Experimental results

Experiment gives Bi0.34Pb0.66Sc0.34Ti0.66O3 (film, tetragonal perovskite, 200 nm film, 298 K) a static permittivity of 1200.
Experiments find that GaS (P63/mmc, hexagonal, in the basal plane) has a static permittivity of 10.
Experiments find that ZnTe (300 K) has a static permittivity of 10.4.
Experiment gives NaNbO3 (orthorhombic, small-signal, approximate, along c, 298 K) a static permittivity of 670.
Experiment gives SiO2 (quartz, same value listed for x, z and AT cuts) a static permittivity of 4.6.
Experiments find that Pb0.97Nd0.02Zr0.54Ti0.46O3 (ceramic) has a static permittivity of 1600.
Experiment gives InSb (F-43m, zinc blende, 300 K) a static permittivity of 17.9.
Experiments find that LaAlO3 ((001) substrate) has a static permittivity of 24.
Experiment gives KMg3AlSi3O10(OH)2 (phlogopite, natural amber mica, above 1 MHz) a static permittivity of 5.6.
Experiments find that CaSO4(H2O)2 (along x2, 298 K) has a static permittivity of 5.24.
Experiments find that Mg3Si4O10(OH)2 (talc, natural mineral) has a static permittivity of 9.41.
Experiment gives Ga2O3 (β, along b, 298 K) a static permittivity of 11.2.
Experiments find that AgBr (Fm-3m, NaCl type) has a static permittivity of 13.1.
Experiment gives BaTiO3 (ceramic, solid-state powder, sintered 1350 C, 5.84 g/cm3, grain size 7.1 um, 293 K) a static permittivity of 2000.
Experiments find that BaTiO3 (film, cubic, at 1 kHz, 0.5 um sol-gel film, 30 nm grains, 298 K) has a static permittivity of 318.
Experiment gives Ca(Tb0.5Nb0.5)O3 (ceramic, perovskite, microwave frequency) a static permittivity of 27.
Experiments find that Ba0.2Sr0.8TiO3 (ceramic, at 2.3 GHz) has a static permittivity of 363.
Experiments find that LiTaO3 (commercial pyroelectric detector material) has a static permittivity of 51.
Experiment gives BaS a static permittivity of 11.3.
Experiments find that CdSe (wurtzite, clamped, in the basal plane) has a static permittivity of 9.33.
Experiments find that Al2O3 (ceramic, approximate, microwave) has a static permittivity of 10.
Experiment gives InAs (F-43m, zinc blende, 300 K) a static permittivity of 15.15.
Experiments find that Ba0.98Pb0.02TiO3 (ceramic) has a static permittivity of 1000.
Experiments find that Pb(Mg0.2267Nb0.4533Ti0.32)O3 (perovskite, 33 component, constant stress, morphotropic phase boundary composition) has a static permittivity of 5500.
Experiments find that Na0.5Bi0.5TiO3 (Eu-doped, at 1 Hz) has a static permittivity of 732.
Experiment gives RbMnF3 (approximate, 100 Hz to 10 MHz, 473 K) a static permittivity of 8.
Experiments find that ZnCO3 (R-3c, smithsonite, at 10 GHz, along c, 293 K) has a static permittivity of 9.4.
Experiment gives Ca(Dy0.5Ta0.5)O3 (ceramic, perovskite, microwave frequency) a static permittivity of 30.
Experiments find that La1.2Y0.8O3 (film, hexagonal, approximate, annealed at 600 C, 298 K) has a static permittivity of 26.
Experiments find that Zr0.91Sn0.09TiO4 (ceramic, disordered (high-temperature form), at 8.7 GHz, 94% dense, quenched, cation-disordered) has a static permittivity of 38.6.
Experiment gives Na2SO4(H2O)10 (P21/c, at 1 kHz) a static permittivity of 7.9.
Experiment gives Mg2SiO4 (ceramic, microwave frequency) a static permittivity of 6.79.